Laboratory data

By experiment, one obtains for Bi2S3 (Pnma, bismuthinite, stibnite type, 299 K) a density of 6.8081 g/cm³.
By experiment, one obtains for Se (P21/c, β-Se8 (monoclinic), X-ray density, 293 K) a density of 4.352 g/cm³.
By experiment, one obtains for Be3Al2Si6O18 (beryl, specific gravity of mineral) a density of 2.7 g/cm³.
By experiment, one obtains for Pd (300 K) a density of 12.1 g/cm³.
Measurements on Cu (approximate typical value) yield a density of 8.9 g/cm³.
Measurements on Ag2S (argentite) yield a density of 7.125 g/cm³.
Measurements on Al6Si2O13 (mullite, theoretical density) yield a density of 3.15 g/cm³.
By experiment, one obtains for Sr3Bi2(SeO3)6(H2O) (P21/m, calculated from X-ray cell) a density of 5.418 g/cm³.
By experiment, one obtains for Cr4(P2O7)3 (monoclinic) a density of 3.2 g/cm³.
By experiment, one obtains for La (hexagonal ABAC, 298 K) a density of 6.17 g/cm³.
By experiment, one obtains for Na (4 K) a density of 1.015 g/cm³.
Measurements on Fe3O4 (magnetite, specific gravity of mineral) yield a density of 5.18 g/cm³.
By experiment, one obtains for Cu2O (293 to 298 K) a density of 6 g/cm³.
Measurements on Na2CO3(H2O)10 (natron) yield a density of 1.5 g/cm³.
Measurements on GeO2 (amorphous, 293 K) yield a density of 3.65 g/cm³.
By experiment, one obtains for MnSn(BO3)2 (R-3, tusionite, dolomite type, calculated from cell) a density of 4.78 g/cm³.
Measurements on BaCl2 (given as relative density) yield a density of 3.9 g/cm³.
Measurements on NaCaB5O9(H2O)8 (ulexite) yield a density of 2 g/cm³.
By experiment, one obtains for FeAsS (P21/c, arsenopyrite, X-ray density) a density of 6.2 g/cm³.
Measurements on Ga2O3 (α) yield a density of 6.44 g/cm³.
Measurements on Sc2Si2O7 (Fd-3m, pyrochlore) yield a density of 4.28 g/cm³.
Measurements on CoSb yield a density of 8.8 g/cm³.
By experiment, one obtains for TiS (rhombohedral, high temperature form) a density of 4.5 g/cm³.
By experiment, one obtains for MgF2 (P42/mnm, sellaite) a density of 3.13 g/cm³.